According to lab measurements, BaO2(H2O2)2 (β) has a density of 3.41 g/cm³.
According to lab measurements, XeF6 (I (monoclinic)) has a density of 3.56 g/cm³.
According to lab measurements, Ni45Ti20Zr25Al10 (amorphous, bulk metallic glass) has a density of 6.4 g/cm³.
According to lab measurements, Sb2Te3 (R-3m, trigonal) has a density of 6.505 g/cm³.
According to lab measurements, CdGeAs2 (crystalline state) has a density of 5.6 g/cm³.
In the laboratory, BeAl2O4 (Pnma, alexandrite, lightly Cr-doped) shows a density of 3.69 g/cm³.
According to lab measurements, Al2O3 (R-3c, ceramic, α, 99.9% pure, grain size 1-6 um) has a density of 3.96 g/cm³.
According to lab measurements, Cs4BiCl7 (298 K) has a density of 3.619 g/cm³.